Measured properties

According to lab measurements, CaO (Fm-3m, NaCl type, for Ca) has an activation energy of diffusion of 321.86 kJ/mol.
In the laboratory, Fe (for Pt, 1233 to 1533 K) shows an activation energy of diffusion of 296 kJ/mol.
According to lab measurements, Cu (for Zn) has an activation energy of diffusion of 190.8 kJ/mol.
According to lab measurements, Fe (Im-3m, α, for N) has an activation energy of diffusion of 72 kJ/mol.
In the laboratory, Hf (α, for Co, 1106 to 1798 K) shows an activation energy of diffusion of 95.5 kJ/mol.
In the laboratory, NaCl (for Na) shows an activation energy of diffusion of 171.54 kJ/mol.
In the laboratory, NaAlSi3O8 (albite, for Na, 573 to 1073 K) shows an activation energy of diffusion of 176 kJ/mol.
According to lab measurements, Mn0.02Zr0.98 (polycrystal, for Zr, 1173 to 1473 K) has an activation energy of diffusion of 125.3 kJ/mol.
In the laboratory, Mo (for Li, 1843 to 2243 K) shows an activation energy of diffusion of 470.6 kJ/mol.
According to lab measurements, Fe (Fm-3m, γ, interstitial diffusion, for N) has an activation energy of diffusion of 146 kJ/mol.
In the laboratory, Fe (Im-3m, bcc, paramagnetic state, for W) shows an activation energy of diffusion of 243.5 kJ/mol.
In the laboratory, Cu (for Ag, 853 to 1253 K) shows an activation energy of diffusion of 195 kJ/mol.
In the laboratory, Fe0.937Si0.063 (polycrystal, for Fe, 1073 to 1573 K) shows an activation energy of diffusion of 229.9 kJ/mol.
In the laboratory, Ti (β, interdiffusion at 1.0 at.% Sn, for Sn, 1273 to 1523 K) shows an activation energy of diffusion of 64.1 kJ/mol.
According to lab measurements, Nb (for C, 1373 to 1673 K) has an activation energy of diffusion of 146.2 kJ/mol.
According to lab measurements, Ti0.1U0.9 (γ, chemical interdiffusion, for Ti-U, 1223 to 1348 K) has an activation energy of diffusion of 153.4 kJ/mol.